Experimental results

When Ag (film, (111) face, vacuum evaporated on quartz) is measured, the work function is 4.3 eV.
Researchers measured Ta (Im-3m, (001) face, bcc) and found that its work function is 4.2 eV.
Researchers measured Cu ((111) face) and found that its work function is 5 eV.
When Ba (polycrystal, flagged as not well substantiated) is measured, the work function is 2.7 eV.
When Os is measured, the work function is 5.5 eV.
When LaB6 ((100) face, clean, bulk B/La = 6.09, 298 K) is measured, the work function is 2.7 eV.
When Mo (approximate value) is measured, the work function is 4.6 eV.
When Ir ((100) face, 5x1 reconstructed surface) is measured, the work function is 6 eV.
Researchers measured Ce0.46La0.54B6 (effective thermionic work function, activated at 1923 K, bulk composition, 1873 K) and found that its work function is 2.9 eV.
When B (approximate, surface state affects value) is measured, the work function is 4.6 eV.
Researchers measured EuB6 and found that its work function is 4.9 eV.
When TiB2 (298 K) is measured, the work function is 4.1 eV.
When Ga is measured, the work function is 4.1 eV.
When Nd2O3 (effective work function, 1700 K) is measured, the work function is 3.3 eV.
When Pt ((111) face) is measured, the work function is 5.9 eV.
Researchers measured ZnO and found that its work function is 5.1 eV.